Experimental results

[lab-measured] Fe2B (film, boride layer grown on 1040 steel at 1220 K, 100 g load): Vickers hardness = 964 kgf/mm²
[lab-measured] Sc (P63/mmc, (0001) face, α, close-packed hexagonal): Vickers hardness = 132 kgf/mm²